Experimental results

[lab-measured] GeS (298 K): heat capacity = 11.424 cal/(mol K)
[lab-measured] CaMg(CO3)2 (constant value given for the range, 299 to 372 K): heat capacity = 40.1 cal/(mol K)
[lab-measured] NaAlSi2O6 (jadeite, 298 K): heat capacity = 38.34 cal/(mol K)
[lab-measured] AlCl3(H2O)6 (298 K): heat capacity = 71 cal/(mol K)
[lab-measured] CaP2O6 (mean over range, 287 to 371 K): heat capacity = 39.5 cal/(mol K)
[lab-measured] BaUO4 (298 K): heat capacity = 31.908 cal/(mol K)
[lab-measured] C (P63/mmc, graphite, 298 K): heat capacity = 2.04 cal/(mol K)
[lab-measured] Be2SiO4 (phenacite, 298 K): heat capacity = 22.341 cal/(mol K)
[lab-measured] Tl (α, 301 K): heat capacity = 6.32 cal/(mol K)
[lab-measured] Fe (tabulated as Cv, said usable as Cp, 300 K): heat capacity = 5.9 cal/(mol K)
[lab-measured] NbN (293 K): heat capacity = 10.41 cal/(mol K)
[lab-measured] SrMoO4 (298 K): heat capacity = 27.982 cal/(mol K)